As measured, Fe (polycrystal, cold-worked pure iron particles in compacted powder, mean over indentation depths) is found to have a Young's modulus of 217 GPa.
Fe0.6Co0.4 (nominal 40% Co) was studied experimentally, and its Young's modulus equals 230 GPa.
Mo (fibre, 25 um diameter, along its axis) was studied experimentally, and its Young's modulus equals 353 GPa.
InSb (p-type, 0.01 ohm cm, along [111]) was studied experimentally, and its Young's modulus equals 74 GPa.